Measured properties

composition & method & refractive index \\
\hline
Na2Al24O37 (at 589 nm, β-alumina, approximate composition, along c) & experiment & 1.6 \\
TlFe(SO4)2(H2O)12 (at 718 nm, alum, 288 to 290 K) & experiment & 1.5 \\
Mg3TiB2O8 (Pnma, at 589 nm, warwickite, middle principal value) & experiment & 1.8 \\
Ca5(PO4)3OH (at 589 nm, hydroxyapatite, approximate, mean index of crystallites) & experiment & 1.6 \\